Experiment gives SrBr2 (298 K) a cohesive energy of 271.8 kcal/mol.
Experiment gives Ag (standard enthalpy of atomisation, 298 K) a cohesive energy of 68.4 kcal/mol.
Experiments find that Tm (P63/mmc, hcp, heat of sublimation at 25 C, 298 K) has a cohesive energy of 55.787 kcal/mol.
Experiment gives Cs (heat of sublimation) a cohesive energy of 19 kcal/mol.
Experiment gives SrSe (298 K) a cohesive energy of 191 kcal/mol.
Experiment gives Bi (enthalpy of formation of gaseous atoms at 298 K, 298 K) a cohesive energy of 50.1 kcal/mol.
Experiments find that Yb (300 K) has a cohesive energy of 40 kcal/mol.
Experiment gives Pt (enthalpy of atomisation at 298 K, 298 K) a cohesive energy of 134.9 kcal/mol.
Experiment gives V (heat of sublimation to monatomic gas at 298 K, 298 K) a cohesive energy of 122 kcal/mol.
Experiments find that Cr (enthalpy of formation of gaseous atoms, 298 K) has a cohesive energy of 95 kcal/mol.
Experiment gives HgBr2 (298 K) a cohesive energy of 109.1 kcal/mol.
Experiment gives Ba (atomization energy of the metal) a cohesive energy of 42 kcal/mol.
Experiments find that Pd (enthalpy of atomization at 298 K, 298 K) has a cohesive energy of 90 kcal/mol.
Experiment gives As (heat of atomization at 300 K, 300 K) a cohesive energy of 69 kcal/mol.
Experiment gives Zr (P63/mmc, α, A3, heat of sublimation at 298 K, 298 K) a cohesive energy of 145.5 kcal/mol.
Experiments find that Pd (enthalpy of sublimation) has a cohesive energy of 91 kcal/mol.